{"formula": "CdS (Mott-Wannier exciton)", "source": "lab-measured", "exciton binding energy [meV]": 28}
{"formula": "ZnO (P63mc, zincite, 4.2 K)", "source": "lab-measured", "exciton binding energy [meV]": 59}
{"formula": "CsSnI3", "source": "lab-measured", "exciton binding energy [meV]": 18}
{"formula": "CuBr (free exciton)", "source": "lab-measured", "exciton binding energy [meV]": 108}
{"formula": "GaN (film, free excitons A and B, compressively strained film on c-plane sapphire)", "source": "lab-measured", "exciton binding energy [meV]": 27.9}
{"formula": "AlN (P63mc, wurtzite, A exciton)", "source": "lab-measured", "exciton binding energy [meV]": 52}
{"formula": "GaAs (free exciton)", "source": "lab-measured", "exciton binding energy [meV]": 4.2}
{"formula": "InAs (F-43m, zincblende)", "source": "lab-measured", "exciton binding energy [meV]": 1}
{"formula": "AgI (P63mc, β (wurtzite))", "source": "lab-measured", "exciton binding energy [meV]": 79}
{"formula": "Ge (Fd-3m, diamond, exciton Rydberg)", "source": "lab-measured", "exciton binding energy [meV]": 4.1}
{"formula": "GaSb (Mott-Wannier exciton)", "source": "lab-measured", "exciton binding energy [meV]": 2}
{"formula": "ZnP2 (monoclinic, E parallel b, series B, from n = 2 and 3, along b, 4.2 K)", "source": "lab-measured", "exciton binding energy [meV]": 49}
{"formula": "Si", "source": "lab-measured", "exciton binding energy [meV]": 15}
{"formula": "GaAs (F-43m, zincblende)", "source": "lab-measured", "exciton binding energy [meV]": 4.6}
{"formula": "ZnO (P63mc, wurtzite, A exciton)", "source": "lab-measured", "exciton binding energy [meV]": 60}
{"formula": "ZnS (F-43m, zinc blende)", "source": "lab-measured", "exciton binding energy [meV]": 37}
{"formula": "ZnO (P63mc, wurtzite, free exciton, thermal quenching of luminescence)", "source": "lab-measured", "exciton binding energy [meV]": 60}
{"formula": "GaN", "source": "lab-measured", "exciton binding energy [meV]": 23}
{"formula": "CdTe (bulk, exciton Rydberg)", "source": "lab-measured", "exciton binding energy [meV]": 10.5}
{"formula": "ZnO (P63mc, wurtzite, 300 K)", "source": "lab-measured", "exciton binding energy [meV]": 60}
{"formula": "LiH0.984F0.016 (from 1s-2s exciton splitting, hydrogen-like formula)", "source": "lab-measured", "exciton binding energy [meV]": 67}
{"formula": "TlCl", "source": "lab-measured", "exciton binding energy [meV]": 11}
{"formula": "Si (exciton at the indirect gap)", "source": "lab-measured", "exciton binding energy [meV]": 14}
{"formula": "CdS (P63mc, wurtzite)", "source": "lab-measured", "exciton binding energy [meV]": 28}
{"formula": "ZnO (300 K)", "source": "lab-measured", "exciton binding energy [meV]": 53}
{"formula": "Ge (ground-state exciton effective Rydberg)", "source": "lab-measured", "exciton binding energy [meV]": 4.17}
{"formula": "LiH (6Li isotope; from 1s-2s splitting, hydrogen-like formula, 78 K)", "source": "lab-measured", "exciton binding energy [meV]": 41}
{"formula": "C (Fd-3m, diamond, upper valence band exciton, gap minus exciton energy)", "source": "lab-measured", "exciton binding energy [meV]": 81}
{"formula": "CuBr (point group Td)", "source": "lab-measured", "exciton binding energy [meV]": 108}
{"formula": "GaN (P63mc, wurtzite, A exciton, approximate)", "source": "lab-measured", "exciton binding energy [meV]": 28}
{"formula": "GaN (free exciton, from thermal quenching fit)", "source": "lab-measured", "exciton binding energy [meV]": 26.7}
{"formula": "ZnO (P63mc, wurtzite, A exciton, transverse)", "source": "lab-measured", "exciton binding energy [meV]": 59.7}